Laboratory data

[measured] SbSI (paraelectric phase I, listed as constant-D stiffness, paraelectric phase, 295 K): elastic constant C23 = 16 GPa
[measured] Bi2Mn4O10 (mullite-type, 298 K): elastic constant C23 = 187 GPa
[measured] SiO2 (coesite, 298 K): elastic constant C23 = 36 GPa
[measured] Ba2NaNb5O15 (constant electric field): elastic constant C23 = 52 GPa
[measured] Mg1.8Fe0.2SiO4 (olivine, isothermal, 298 K): elastic constant C23 = 75 GPa
[measured] Mg0.84Fe0.16SiO3 (orthorhombic): elastic constant C23 = 50 GPa
[measured] Mg0.8Fe0.2SiO3 (orthorhombic): elastic constant C23 = 46 GPa
[measured] La2CuO4 (297 K): elastic constant C23 = 73 GPa